composition, source, Néel temperature [K]
"Sr2IrO4 (I41/acd, canted antiferromagnet, approximate value)", experimental, 225
Cr0.98Pt0.02, experimental, 563
EuZn2, experimental, 23
Ba2FeF6, experimental, 47.5
MnCl2(H2O)2 (C2/m), experimental, 6.9
V6O13, experimental, 50
Fe0.678Cd0.322Cl2, experimental, 7
PrBa2Cu3O7 (onset of deviation from Curie-Weiss behaviour; oxygen content 7-delta), experimental, 14
NdB6, experimental, 8.6
CeP, experimental, 10.5
"GdAg (Pm-3m, polycrystal, CsCl type, 0.1% La-140 substituted on Gd sites)", experimental, 131.5
La2CuO4 (distorted K2NiF4 type), experimental, 317
MnAu3, experimental, 150
KFeF3 (Pm-3m), experimental, 112
"Ta2Mn4O9 (P-3c1, corundum type)", experimental, 104
CsMnCl3, experimental, 69
Tb2O3, experimental, 2.42
"PrBa2Cu3O6.95 (orthorhombic, Pr sublattice ordering)", experimental, 14
"Dy2O2Bi (I4/mmm, powder, ThCr2Si2 type)", experimental, 10.8
PrBa2Cu3O7 (ordering of Pr moments), experimental, 17
Ba3NbFe3Si2O14, experimental, 27
"U3Cu3Sn4 (I-43d, Y3Au3Sb4 type)", experimental, 12
NiF2, experimental, 73.3
FeCl2 (hexagonal layer magnetic ion lattice), experimental, 24
"Ce3Pd20Si6 (Fm-3m, Cr23C6 type, transition presumed antiferromagnetic, sample dependent)", experimental, 0.17
"Sr0.56Ba0.44MnO3 (P4mm, tetragonal perovskite, approximate, G-type, quoted for x = 0.44 and 0.45 together)", experimental, 210
CsNiF3 (3D ordering of quasi-1D ferromagnetic chains), experimental, 2.7
RbVI3 (interchain ordering), experimental, 25
"CeRhGe3 (I4mm, BaNiSn3 type, highest of two magnetic transitions)", experimental, 14.9
"CeOs2Al10 (polycrystal, magnetic phase transition T0, antiferromagnetic order proposed)", experimental, 28.5
ZnCr2O4 (approximate; magnetic order with structural change), experimental, 12
CsCrCl3, experimental, 16